For Zr5Re24, the band gap is zero. Ta2Re3 is a metallic conductor, and has no band gap.